Measured properties

- Pt (absolute, approximate value, 298 K): Seebeck coefficient (measured) -5 μV/K
- Au (100 K): Seebeck coefficient (measured) 0.82 μV/K
- Ba8Al14Si31 (1e+21 carriers per cm³, type I clathrate, n-type, 400 K): Seebeck coefficient (measured) -68 μV/K
- Sc (300 K): Seebeck coefficient (measured) -19 μV/K
- Y (100 K): Seebeck coefficient (measured) -5.1 μV/K
- Nb (373 K): Seebeck coefficient (measured) -1.5 μV/K
- GeTe (R3m, 8e+20 carriers per cm³, rhombohedral, p-type, carrier density at 300 K, 300 K): Seebeck coefficient (measured) 34 μV/K
- Tl2Ba2Ca0.95Y0.05Cu2O8 (ceramic, Tl-2212, nominal cations, 300 K): Seebeck coefficient (measured) 0.9 μV/K
- Mg2Sn0.765Ge0.22Sb0.015 (polycrystal, 1.8e+20 carriers per cm³, n-type, Sb-doped, hot-pressed): Seebeck coefficient (measured) -148 μV/K
- Re (older Pb reference scale, 200 K): Seebeck coefficient (measured) -3.51 μV/K
- Fe (electrodeposited interconnected nanowire network, 298 K): Seebeck coefficient (measured) 15 μV/K
- TaGe2: Seebeck coefficient (measured) 11 μV/K
- NaCo2O4 (p-type, approximate value, 300 K): Seebeck coefficient (measured) 100 μV/K
- TaS3 (monoclinic, metallic state above Peierls transition, 298 K): Seebeck coefficient (measured) -1 μV/K
- Bi2Te3 (film, 1e+20 carriers per cm³, annealed c-oriented nanoplate film, slightly Te-rich, 0.6% porosity, in the basal plane, 300 K): Seebeck coefficient (measured) -187.3 μV/K
- VO1.02 (Fm-3m, NaCl type): Seebeck coefficient (measured) -2 μV/K
- Bi2(Te0.92Se0.08)3 (film, 7.3e+19 carriers per cm³, n-type, 298 K): Seebeck coefficient (measured) -196 μV/K
- Co0.8Fe0.2Ge (P213, B20, 300 K): Seebeck coefficient (measured) 28 μV/K
- Ru (orientation average, 150 K): Seebeck coefficient (measured) -1.1 μV/K
- Mo: Seebeck coefficient (measured) 6.5 μV/K
- Ba7.72Ga13.96Si32.32 (Pm-3n, polycrystal, 1.4e+21 carriers per cm³, type-I clathrate, n-type, 298 K): Seebeck coefficient (measured) -42.2 μV/K
- Sb (in the basal plane, 373 K): Seebeck coefficient (measured) 52.6 μV/K
- Li0.001Mn0.999Se (Fm-3m, ceramic, 1e+20 carriers per cm³, NaCl type, p-type, sintered, 300 K): Seebeck coefficient (measured) 130 μV/K
- Cr7C3: Seebeck coefficient (measured) -7.1 μV/K
- Ta (300 K): Seebeck coefficient (measured) -1.9 μV/K
- CoSb3 (Im-3, 4.4e+18 carriers per cm³, skutterudite, p-type, 298 K): Seebeck coefficient (measured) 138 μV/K
- TiC (298 K): Seebeck coefficient (measured) -15.5 μV/K
- W (older Pb reference scale, 2400 K): Seebeck coefficient (measured) 8.39 μV/K
- PbS (p-type, hole density similar to 4e19 per cm3, approximate, 300 K): Seebeck coefficient (measured) 50 μV/K
- Tl2Ba2CaCu1.92Co0.08O8 (ceramic, Tl-2212, nominal cations, 300 K): Seebeck coefficient (measured) 4.1 μV/K
- Sn0.96Ge0.04Se (polycrystal, 3.4e+17 carriers per cm³, p-type, perpendicular to pressing direction, 823 K): Seebeck coefficient (measured) 378.5 μV/K
- Cr2N: Seebeck coefficient (measured) -0.52 μV/K